By experiment, one obtains for FeNb0.6W0.4O4 (intermediate-valence Fe doublet, relative to Rh matrix, for Fe, 77 K) an isomer shift of 1.1 mm/s.
By experiment, one obtains for Cu2ZnSnS4 (relative to BaSnO3 source, for Sn) an isomer shift of 1.41 mm/s.
Measurements on (Pd0.5Ag0.5)0.99Fe0.01 (relative to metallic iron, for Fe, 298 K) yield an isomer shift of 0.223 mm/s.
By experiment, one obtains for AuSe (powder, α, against Pt metal source, Au(I) site, side-by-side doublet fit, for Au) an isomer shift of 0.82 mm/s.
By experiment, one obtains for Au (relative to alpha-Fe; dilute 57Fe source atoms in this host, sign converted to absorber convention, for Fe, 298 K) an isomer shift of 0.632 mm/s.
By experiment, one obtains for FeZnF5(H2O)2 (relative to metallic Fe, for Fe, 195 K) an isomer shift of 0.51 mm/s.
By experiment, one obtains for V (dilute 119Sn impurity in host metal, relative to alpha-Sn, for Sn, 298 K) an isomer shift of -0.27 mm/s.
By experiment, one obtains for SnH4 (relative to SnO2, for Sn, 77 K) an isomer shift of 1.27 mm/s.
Measurements on FePO4 (berlinite type, relative to alpha-Fe, for Fe, 298 K) yield an isomer shift of 0.29 mm/s.
By experiment, one obtains for AgInTe2 (against ZnTe source, for Te) an isomer shift of -0.3 mm/s.
By experiment, one obtains for FeOOH (goethite, relative to alpha-Fe, for Fe, 298 K) an isomer shift of 0.36 mm/s.
Measurements on YCo12B6 (against alpha-Fe foil, 18g site, doped with 0.5 wt% 57Fe, for Fe, 298 K) yield an isomer shift of -0.13 mm/s.
Measurements on Fe3Si (Fm-3m, DO3, relative to alpha-Fe; Fe site with 19.9 T field, for Fe) yield an isomer shift of 0.35 mm/s.
By experiment, one obtains for Li5Sn2 (relative to BaSnO3, 6c site, for Sn, 298 K) an isomer shift of 2.01 mm/s.
By experiment, one obtains for Fe20Si13O44(OH)11 (deerite, relative to Fe metal; site C, tetrahedral Fe2+, for Fe, 298 K) an isomer shift of 1.02 mm/s.
Measurements on Fe3O4 (against stainless steel source; Fe(III), A and B sites, for Fe, 85 K) yield an isomer shift of 0.65 mm/s.
By experiment, one obtains for Fe3Sb2 (relative to sodium nitroprusside, for Fe, 300 K) an isomer shift of 0.68 mm/s.
By experiment, one obtains for BaRuO4(H2O) (relative to Ru metal, for Ru) an isomer shift of 0.38 mm/s.
Measurements on CsSbClF3 (relative to InSb, for Sb) yield an isomer shift of -5.23 mm/s.
By experiment, one obtains for I2 (129I, relative to ZnTe, for I, 80 K) an isomer shift of 0.83 mm/s.
Measurements on Fe7S8 (monoclinic pyrrhotite, six-peak spectrum 4, relative to metallic iron, for Fe, 77 K) yield an isomer shift of 0.77 mm/s.
By experiment, one obtains for FeOOH (goethite (α), relative to metallic iron, for Fe, 298 K) an isomer shift of 0.35 mm/s.
By experiment, one obtains for Fe2O3 (R-3c, powder, hematite, relative to alpha-Fe; hematite in coal coke, sample G01, for Fe, 298 K) an isomer shift of 0.371 mm/s.
Measurements on KI (127I, relative to I in ZnTe, for I, 4.2 K) yield an isomer shift of 0.14 mm/s.